When GdVO4 (I41/amd, ZrSiO4 type) is measured, the unit cell is a = 7.18 Å, c = 6.3 Å. Researchers measured Er5S7 (monoclinic) and found that its unit cell is a = 12.63 Å, b = 3.77 Å, c = 11.47 Å. When Fe2(FeO)4(BO3)2 (ludwigite type) is measured, the unit cell is a = 9.44 Å, b = 12.26 Å, c = 3.06 Å. Researchers measured Ag (4H) and found that its unit cell is c = 10.11 Å. Researchers measured ZrSiTe (tetragonal) and found that its unit cell is a = 3.69 Å. When NpBr3(H2O)6 (monoclinic) is measured, the unit cell is a = 10.04 Å, b = 6.82 Å, c = 8.26 Å. Researchers measured Cd3P6O18(H2O)6 (R-3) and found that its unit cell is a = 15.06 Å, c = 16.08 Å. When EuMo6S8 (R-3, Chevrel, hexagonal cell) is measured, the unit cell is a = 9.18 Å, c = 11.56 Å. When LiCaGaF6 (P-31c, LiCaAlF6 type) is measured, the unit cell is a = 5.1 Å. When Fe3(PO4)2(OH)2 (lipscombite, synthetic, tetragonal subcell) is measured, the unit cell is a = 5.3 Å, c = 12.88 Å. Researchers measured CsCl (Fm-3m, β (rock salt), above 730 K) and found that its unit cell is a = 7.11 Å. Researchers measured La2Ni7 (P63/mmc, powder, Ce2Ni7 type) and found that its unit cell is a = 5.06 Å, c = 24.71 Å. When (SnSe)1.15(V1.28Se2)6 (film, VSe2 sublattice of misfit layer compound) is measured, the unit cell is a = 3.43 Å. Researchers measured CoU6 (tI28) and found that its unit cell is a = 10.36 Å. Researchers measured Ti (BCC, above 882 C) and found that its unit cell is a = 3.32 Å. Researchers measured PbTeO3 (tetragonal) and found that its unit cell is c = 11.9 Å. Researchers measured V8C7 (ordered cubic vacancy superstructure) and found that its unit cell is a = 8.33 Å. When NH4Ce(SO4)2(H2O)4 is measured, the unit cell is a = 6.68 Å, b = 19 Å, c = 8.82 Å. When LiCl is measured, the unit cell is a = 5.1 Å. Researchers measured Al0.33Ge1.67Hf (ZrSi2 type) and found that its unit cell is a = 3.81 Å, b = 14.78 Å, c = 3.78 Å. Researchers measured Ca2(BN2)H (orthorhombic) and found that its unit cell is a = 9.2 Å, b = 3.67 Å, c = 9.99 Å. Researchers measured BaTiO3 (P4mm, tetragonal, phase stable 278-393 K) and found that its unit cell is a = 3.99 Å, c = 4.03 Å. When Cr0.19Mo0.81O2 (P42/mnm, SnO2 type) is measured, the unit cell is a = 4.76 Å, c = 2.85 Å. Researchers measured AlSeI (monoclinic) and found that its unit cell is a = 18.11 Å, b = 12.87 Å, c = 19.97 Å. When Ce0.6Nd0.4Al2 is measured, the unit cell is a = 8.04 Å. Researchers measured SnTe (Fm-3m, NaCl type) and found that its unit cell is a = 6.31 Å. Researchers measured BiP5O14 (type III, high-temperature form) and found that its unit cell is a = 8.73 Å, b = 12.95 Å, c = 8.96 Å. When BaSiO3(H2O)5.3 (P21cn setting) is measured, the unit cell is a = 8.43 Å, b = 12.96 Å, c = 15.01 Å. When KNbO3 (orthorhombic, 298 K) is measured, the unit cell is a = 5.7 Å, b = 3.97 Å, c = 5.72 Å. When NaBF4 (ferruccite) is measured, the unit cell is a = 6.84 Å, b = 6.26 Å, c = 6.79 Å. When Cu3.1Nb0.25Sn0.9S4 (cubic) is measured, the unit cell is a = 5.43 Å. Researchers measured Th2Al (tetragonal) and found that its unit cell is a = 7.62 Å, c = 5.86 Å.